| compound | elastic constant C22 [GPa], experimental |
|---|---|
| Mg1.84Fe0.16SiO4 (olivine, 298 K) | 192 |
| Mg0.84Fe0.16SiO3 (orthorhombic (bronzite)) | 165 |
| LiGaO2 (orthorhombic, point group mm2) | 120 |
| Al2SiO5 (sillimanite) | 232 |
| HIO3 (α, constant electric field) | 58 |
| Mn2SiO4 (olivine, 298 K) | 165.6 |
| Ga (α-Ga) | 90.2 |
| Mg2SiO4 (β) | 383 |
| Mn2SiO4 (400 K) | 162.7 |
| NaNO2 (orthorhombic) | 56 |
| BaSO4 (barite, 298 K) | 83.7 |
| FeSO4(H2O)7 (monoclinic, 298 K) | 37.6 |
| BaSO4 (barite, 298 K) | 78 |
| KNbO3 (orthorhombic perovskite, polar axis c, 295 K) | 270 |
| Co2SiO4 (400 K) | 192.6 |
| SiO2 (coesite, 298 K) | 230 |